Values from experiment

compound, source, activation energy of diffusion [kJ/mol]
"KCl (for Pb, 500 to 750 K)", lab-measured, 96
"Si (polycrystal, substitutional dopant, for In)", lab-measured, 374
"Al0.9995Si0.0005 (chemical interdiffusion, for Si, 723 to 873 K)", lab-measured, 125
"CoO (for Co, 1173 to 1673 K)", lab-measured, 161
"Fe (γ, for Cr, 1173 to 1618 K)", lab-measured, 264
"YBa2Cu3O6 (oxygen uptake from O2, for O, 623 to 873 K)", lab-measured, 129
"TiO2 (for Fe, 1043 to 1273 K)", lab-measured, 230
"Fe0.85Pt0.15 (polycrystal, for Pt, 1053 to 1693 K)", lab-measured, 264
"Nb0.31Ti0.69 (polycrystal, for Nb, 1323 to 2073 K)", lab-measured, 209
"V (for U, 1373 to 1773 K)", lab-measured, 257
"Ta2Ni (chemical interdiffusion in the compound, for Ni, 1423 to 1573 K)", lab-measured, 231
"Mo (bcc, for Mo)", lab-measured, 488